Laboratory data

ZnSe (at 10600 nm, r41, low frequency) | measured | Pockels coefficient 2.2 pm/V
KTiOAsO4 (orthorhombic, r23, unclamped) | measured | Pockels coefficient 21 pm/V
HgS (at 3390 nm, trigonal (32), r41, clamped) | measured | Pockels coefficient 2.4 pm/V
LiNbO3 (r13, unclamped) | measured | Pockels coefficient 10 pm/V
KNbO3 (at 633 nm, r33, unclamped (low frequency)) | measured | Pockels coefficient 64 pm/V
CdS (at 1150 nm, hexagonal, point group 6mm, r33) | measured | Pockels coefficient 3.2 pm/V
Se (trigonal, r11) | measured | Pockels coefficient 2.5 pm/V
LiNbO3 (at 633 nm, r333 (r33)) | measured | Pockels coefficient 31 pm/V
KH2PO4 (at 556 nm, component printed as r3, 295 K) | measured | Pockels coefficient -10.5 pm/V
NH4H2PO4 (r41 = r52) | measured | Pockels coefficient 24.5 pm/V
BaTiO3 (tetragonal, r42, unclamped, flux-grown, 293 K) | measured | Pockels coefficient 1640 pm/V
NH4Cl (cubic, r41, 77 K) | measured | Pockels coefficient 1.5 pm/V